Experimental results

Q: What unit cell has been measured for ScFe4Si2 (P42/mnm, ZrFe4Si2 type)?
A: a = 6.947 Å, c = 3.796 Å.

Task: give the experimental result for TlCd(NO2)3 (Pm-3m, perovskite).
Answer: unit cell a = 5.34 Å

Task: give the experimental result for Cu2HgSiTe4 (tetragonal).
Answer: unit cell c = 11.835 Å

Task: give the experimental result for Mn2O3 (bixbyite, orthorhombic).
Answer: unit cell a = 9.416 Å, b = 9.423 Å, c = 9.405 Å